Measured properties

compound, source, melting point [°C]
Ag3Sb, measured, 559
VSi2 (approximate), measured, 1699
PSBr3, measured, 38.2
Rb2S2, measured, 420
I (orthorhombic), measured, 113.6
CdCl2 (rhombohedral), measured, 568
"TiO2 (P42/mnm, rutile)", measured, 1835
Ca10(PO4)6F2 (fluorapatite), measured, 1615
SiBr4, measured, 5
HCl(H2O)2 (solid), measured, -18
TaCl5, measured, 221
Rh (face-centered cubic), measured, 1966
TiSi2 (orthorhombic), measured, 1520
Y2O2S (hexagonal), measured, 2120
Tl2Se, measured, 390
CaSi, measured, 1324
"Ta2Si (I4/mcm, tetragonal, incongruent, approximate)", measured, 2450
"Ta2O5 (α, tetragonal)", measured, 1880
Ta4HfC5 (solid solution 4TaC-HfC), measured, 3942
Cu3SbSe4 (sphalerite type), measured, 448
Tl4V2O7, measured, 454
B18H22, measured, 180
BaO, measured, 2020
CsZnF3, measured, 587